{"formula": "Cr3C2", "source": "measured", "microindentation hardness [kgf/mm²]": 1350}
{"formula": "Bi0.368Sb0.632 (polycrystal, 10 g load, homogeneous grains, melt cooled at 3600 deg/min, 298 K)", "source": "measured", "microindentation hardness [kgf/mm²]": 102}
{"formula": "V (polycrystal, iodide-refined, electron-beam remelted)", "source": "measured", "microindentation hardness [kgf/mm²]": 70}
{"formula": "W (film, deposited at 1000 °C, 298 K)", "source": "measured", "microindentation hardness [kgf/mm²]": 460}
{"formula": "MoC (η)", "source": "measured", "microindentation hardness [kgf/mm²]": 2200}
{"formula": "HfC0.71 (load 50 g)", "source": "measured", "microindentation hardness [kgf/mm²]": 2000}
{"formula": "NiSb2 (nisbite, approximate, natural mineral)", "source": "measured", "microindentation hardness [kgf/mm²]": 480}
{"formula": "CeSi (load 40-100 g)", "source": "measured", "microindentation hardness [kgf/mm²]": 628}
{"formula": "U (polycrystal, cast, before irradiation)", "source": "measured", "microindentation hardness [kgf/mm²]": 333}
{"formula": "CuGaSe2", "source": "measured", "microindentation hardness [kgf/mm²]": 430}
{"formula": "TaBe12 (tetragonal)", "source": "measured", "microindentation hardness [kgf/mm²]": 720}
{"formula": "Cr23C6 (load 50 g)", "source": "measured", "microindentation hardness [kgf/mm²]": 1650}
{"formula": "Y2C3", "source": "measured", "microindentation hardness [kgf/mm²]": 900}
{"formula": "TiC (approximate value, 298 K)", "source": "measured", "microindentation hardness [kgf/mm²]": 3000}
{"formula": "WSi2 (I4/mmm, polycrystal, MoSi2 type, hot-pressed)", "source": "measured", "microindentation hardness [kgf/mm²]": 1090}
{"formula": "Ta2C (α, 50-100 g load)", "source": "measured", "microindentation hardness [kgf/mm²]": 950}
{"formula": "HfSi2 (rhombic, 50 gf load)", "source": "measured", "microindentation hardness [kgf/mm²]": 930}
{"formula": "Cr3C2 (orthorhombic, 50 g load)", "source": "measured", "microindentation hardness [kgf/mm²]": 2700}
{"formula": "VN0.93 (load 100 g)", "source": "measured", "microindentation hardness [kgf/mm²]": 1230}
{"formula": "VN (Fm-3m, B1)", "source": "measured", "microindentation hardness [kgf/mm²]": 1500}
{"formula": "NbZn (polycrystal, phase grains in two-phase Nb-Zn alloy, 20-50 g load, 298 K)", "source": "measured", "microindentation hardness [kgf/mm²]": 460}
{"formula": "Ti5Si3 (load 100 g)", "source": "measured", "microindentation hardness [kgf/mm²]": 986}
{"formula": "HfSi2", "source": "measured", "microindentation hardness [kgf/mm²]": 865}
{"formula": "UO2 (cubic)", "source": "measured", "microindentation hardness [kgf/mm²]": 600}